Laboratory data

Be (for Be, along c, 800 to 1300 K) | experimental | diffusion prefactor D0 0.62 cm²/s
NaCl (for Au) | experimental | diffusion prefactor D0 0.2 cm²/s
Si (singly negative defect contribution to intrinsic diffusivity, for Sb) | experimental | diffusion prefactor D0 13 cm²/s
Ni (for Al) | experimental | diffusion prefactor D0 1.87 cm²/s
SiO2 (amorphous, for He, 357 to 573 K) | experimental | diffusion prefactor D0 0.000304 cm²/s
Fe (Im-3m, α (bcc), for C) | experimental | diffusion prefactor D0 0.0062 cm²/s
CoO (chemical diffusion, not self-diffusion, for Co) | experimental | diffusion prefactor D0 0.00433 cm²/s
Si (for As) | experimental | diffusion prefactor D0 21 cm²/s
Ag0.55Mg0.45 (Pm-3m, B2, for Ag, 773 to 973 K) | experimental | diffusion prefactor D0 0.9 cm²/s
TiC0.67 (below anomalous change at 2080 C, for C, 2018 to 2353 K) | experimental | diffusion prefactor D0 0.000285 cm²/s
Hf (α, for C, 1373 to 2013 K) | experimental | diffusion prefactor D0 74 cm²/s
W (for Nb, 1578 to 2640 K) | experimental | diffusion prefactor D0 3.01 cm²/s
InSb (for S, 633 to 773 K) | experimental | diffusion prefactor D0 0.09 cm²/s
Co0.6964Ni0.301Si0.0026 (for Co, 1045 to 1172 K) | experimental | diffusion prefactor D0 1.16 cm²/s
Fe (γ, for Pd, 1373 to 1523 K) | experimental | diffusion prefactor D0 0.4 cm²/s
Al2Zr3 (interdiffusion, for Al, 1273 to 1573 K) | experimental | diffusion prefactor D0 3.4 cm²/s
Mo (for H, 1296 to 1916 K) | experimental | diffusion prefactor D0 0.158 cm²/s
GaAs (interstitial-substitutional pairing, for Li) | experimental | diffusion prefactor D0 0.53 cm²/s
Ti0.8Zr0.2CrMnH3 (for H) | experimental | diffusion prefactor D0 0.00031 cm²/s
Mo (chemical diffusion, dilute solute, for C, 2053 to 2243 K) | experimental | diffusion prefactor D0 0.034 cm²/s
Ge (intrinsic diffusion, for Sb) | experimental | diffusion prefactor D0 16.7 cm²/s
U (Cmcm, polycrystal, α, for U, 853 to 923 K) | experimental | diffusion prefactor D0 0.002 cm²/s
CoCrFeMnNi (fcc, for Ni) | experimental | diffusion prefactor D0 19.7 cm²/s
Ni (above Curie point, best fit to compiled data, for H) | experimental | diffusion prefactor D0 0.0069 cm²/s
AgCl (vacancy pair component, for Cl, 580 to 706 K) | experimental | diffusion prefactor D0 133 cm²/s
Cd (for Cd, along c, 403 to 553 K) | experimental | diffusion prefactor D0 0.05 cm²/s
Au0.98Pt0.02 (chemical interdiffusion, for Pt, 1198 to 1328 K) | experimental | diffusion prefactor D0 0.62 cm²/s
CdS (diffusivity of singly ionized Cd interstitials, not tracer self-diffusion, for Cd, 723 to 923 K) | experimental | diffusion prefactor D0 2.1e-05 cm²/s
GaP (from B face, for Au) | experimental | diffusion prefactor D0 20 cm²/s
Cr0.382Ni0.618 (fcc, for Ni, 1222 to 1633 K) | experimental | diffusion prefactor D0 0.004 cm²/s
Si (positive-vacancy component, scales with p/ni, for Ga) | experimental | diffusion prefactor D0 28.5 cm²/s
Zr (Im-3m, polycrystal, β, for Zr, 1173 to 1513 K) | experimental | diffusion prefactor D0 4.2e-05 cm²/s